[measured] P (violet, crystal or theoretical maximum density): density = 2.36 g/cm³
[measured] SrMn2Si2O7(OH)2(H2O) (Cmcm, hennomartinite, calculated from X-ray cell): density = 3.68 g/cm³
[measured] Pu (293 K): density = 19.816 g/cm³
[measured] K2CaU6O20(H2O)9 (rameauite): density = 5.6 g/cm³
[measured] NdP: density = 5.94 g/cm³
[measured] Ca3Al2(SiO4)3 (grossular garnet, 300 K): density = 3.597 g/cm³
[measured] Mg3Al2Si3O12 (Ia-3d, pyrope (garnet), printed as specific gravity): density = 3.54 g/cm³
[measured] SnO2 (cassiterite, average for natural mineral samples): density = 6.92 g/cm³